Task: give the experimental result for Si (film, polycrystalline film, approximate).
Answer: Poisson's ratio 0.23

Q: What Poisson's ratio has been measured for ZrC (298 K)?
A: 0.2.